Measured properties

As measured, MgS (Fm-3m, rock salt) is found to have a static permittivity of 11.
As measured, As6Se3Te6 (amorphous) is found to have a static permittivity of 20.
C (diamond) was studied experimentally, and its static permittivity equals 5.8.
As measured, Nb2O5 (amorphous) is found to have a static permittivity of 40.
SiN1.21 (film, Si-rich in situ MOCVD film, effective value from 3 and 7 nm films) was studied experimentally, and its static permittivity equals 8.3.
As measured, PbTe (approximate, linked to TO phonon softening via Lyddane-Sachs-Teller relation, 300 K) is found to have a static permittivity of 400.
As measured, TiO2 (at 6 GHz, ±5%, commercial grade D-100) is found to have a static permittivity of 96.
As measured, Al2O3 (film, oxide film of aluminium electrolytic capacitor) is found to have a static permittivity of 8.4.